Values from experiment

| compound | bond length [Å], measured |
|---|---|
| CoAl0.5Fe1.5O4 (Fd-3m, spinel, tetrahedral A site, for Fe-O, 295 K) | 1.91 |
| Cr3B4 (along double B chain, for B-B) | 1.74 |
| Gd2BrC (P63/mmc, for Gd-Br) | 3.185 |
| IRh4Sb12 (Im-3, filled skutterudite, for I-Sb) | 3.48 |
| TiO2 (Pbca, brookite, average of the six Ti-O bonds, for Ti-O, 298 K) | 1.96 |
| TeO2 (α (tetragonal), equatorial bond, for Te-O) | 1.903 |
| Se (hexagonal (tellurium structure), for Se-Se, 298 K) | 2.4 |
| MgTe (for Mg-Te) | 2.762 |
| LiAlSi2O6 (spodumene (clinopyroxene), mean of 4 bonds, T site, for Si-O) | 1.618 |
| Ru(NH3)5(NO2)Cl(H2O) (mean metal-ammonia distance, for Ru-N) | 2.127 |
| LaOCl (P4/nmm, PbFCl type, for La-O) | 2.39 |
| KMgF3 (perovskite, for K-Mg) | 3.44 |
| NaLiAl2(Al2Si2)O10(OH)2 (C2, ephesite-1M, mean over tetrahedral site T(1), about Si0.04Al0.96, for Al-O) | 1.764 |
| DySb (Fm-3m, NaCl type (B1), for Dy-Sb) | 3.07 |
| NaI (Fm-3m, NaCl type, for Na-I) | 3.23 |
| MnS2 (Pa-3, pyrite, natural hauerite, for S-S) | 2.086 |
| YTe (Fm-3m, NaCl type (B1), for Y-Te) | 3.048 |
| GdCo5 (for Co-Co) | 2.45 |
| TlMnF4(H2O) (Mn to water oxygen, for Mn-O, 20 K) | 2.21 |
| NbO2 (I41/a, low-temperature tetragonal, shortest Nb-O distance, for Nb-O) | 1.93 |
| HgO (for Hg-O) | 2.033 |
| NbSe3 (Se-Se pair in type II chain, for Se-Se) | 2.48 |
| Cs2GeP4O13 (P-1, Cs2TiP4O13 type, Cs1 site, shortest bond, for Cs-O) | 3.036 |
| CuF2 (four short bonds of Jahn-Teller elongated octahedron, for Cu-F) | 1.93 |
| AuCl3 (monoclinic, terminal Cl, for Au-Cl) | 2.23 |
| Cd(Hg2)2Hg3O4(CrO4)2 (P-1, Hg2-Hg3 within mercurous dumbbell, for Hg-Hg) | 2.5301 |
| Tl0.96Ba2NdCu2O6.96 (apical Tl-O(2), for Tl-O) | 2.095 |
| CaNi(CN)4(H2O)5 (C2 site, for Ni-C) | 1.858 |
| SiO2 (quartz, shorter of two Si-O bonds, 66 deg to c axis, for Si-O) | 1.597 |
| Ga2O3 (C2/m, β, mean of Ga(2)-O(3) bonds, octahedral Ga, for Ga-O) | 2.06 |
| UCo (I213, UCo type, for U-Co) | 2.65 |
| Pb2MgTeO6 (cubic, for Te-O) | 1.911 |